{"formula": "Y6Fe23 (Fm-3m, Th6Mn23 type)", "source": "lab-measured", "magnetic order": "ferromagnetic"}
{"formula": "GdFe2 (amorphous, bulk rapidly sputtered)", "source": "lab-measured", "magnetic order": "ferrimagnetic"}
{"formula": "YbMnO3 (P63cm, hexagonal)", "source": "lab-measured", "magnetic order": "antiferromagnetic"}
{"formula": "CdV2O4 (spinel)", "source": "lab-measured", "magnetic order": "antiferromagnetic"}